InAs0.6P0.4 | measured | unit cell a = 5.987 Å
Al72.9Ni10.4Co16.7 (decagonal quasicrystal, basic Co-rich, period along tenfold axis, rounded, along c) | measured | unit cell c = 8 Å
S (γ) | measured | unit cell a = 13.96 Å, b = 13.05 Å, c = 9.26 Å
LiHg3 | measured | unit cell a = 6.25 Å, c = 4.8 Å
Cr2MnS4 (Fd-3m, spinel structure) | measured | unit cell a = 10.05 Å
VSe2 (P-3m1, CdI2 type) | measured | unit cell a = 3.353 Å, c = 6.101 Å
K0.58Na0.42AlSi3O8 (monoclinic feldspar) | measured | unit cell a = 8.434 Å, b = 13.015 Å, c = 7.172 Å
Ca2CuO2Br2 (I4/mmm, K2NiF4 type) | measured | unit cell a = 3.875 Å, c = 17.264 Å
In2Zn2O5 (P63/mmc, (1,2)-type) | measured | unit cell a = 3.376 Å, c = 23.15 Å
PuSiO4 (α, tetragonal) | measured | unit cell a = 6.904 Å, c = 6.222 Å
NdTi2Al20 (Fd-3m, CeCr2Al20 type) | measured | unit cell a = 14.77 Å
Mn (β (A13)) | measured | unit cell a = 6.313 Å
Cu8SiSe6 (cubic) | measured | unit cell a = 10.23 Å
EuHo2S4 (CaFe2O4 type) | measured | unit cell a = 11.882 Å
Ba2La8(SiO4)6O2 (P63/m, apatite) | measured | unit cell a = 9.77 Å, c = 7.32 Å
Fe17Y2C (R-3m, powder, 300 K) | measured | unit cell a = 8.593 Å, c = 12.462 Å
CuCl (F-43m, γ, zinc blende, 298 K) | measured | unit cell a = 5.42 Å
BaPb0.75Bi0.25O3 (monoclinic, monoclinic cell with gamma = 90.31 deg, 8 K) | measured | unit cell a = 6.041 Å, b = 6.074 Å, c = 8.528 Å
CrP (B31) | measured | unit cell a = 5.346 Å, b = 3.107 Å, c = 5.999 Å
Sr6Co5O15 (R32, defect 2H-BaNiO3 type) | measured | unit cell a = 9.481 Å, c = 12.435 Å
SiC (6O, orthorhombic cell, natural twinned grain) | measured | unit cell a = 3.078 Å, b = 5.335 Å, c = 15.122 Å
Li2Mg(NH)2 (Fm-3m, γ, face-centred cubic, 773 K) | measured | unit cell a = 5.099 Å
LiAs | measured | unit cell a = 5.79 Å, b = 5.24 Å, c = 10.7 Å
RuAs2 (marcasite) | measured | unit cell a = 5.43 Å, b = 6.18 Å, c = 2.97 Å
AgI (α, 419 K) | measured | unit cell a = 5.058 Å
NaNi2(MoO4)2(OH)(H2O) (powder, 15 K) | measured | unit cell a = 9.39 Å, b = 6.293 Å, c = 7.573 Å
La3Te4 (I-43d, Th3P4 type) | measured | unit cell a = 9.621 Å
(NH4)2GeF6 (P-3m1, trigonal) | measured | unit cell a = 5.862 Å, c = 4.817 Å
CsBH4 (rock-salt, 298 K) | measured | unit cell a = 7.419 Å
CaSi2 (R-3m, C12) | measured | unit cell a = 3.89 Å, c = 30.53 Å
NiCl2(H2O)6 (298 K) | measured | unit cell a = 10.23 Å, b = 7.05 Å, c = 6.57 Å
CsTiS2 (powder) | measured | unit cell a = 3.5 Å, c = 24.51 Å